Reported measurements

Co3Sn2S2 (rhombohedral) | measured | Curie temperature 172 K
Er2Fe14BH3.7 | measured | Curie temperature 588 K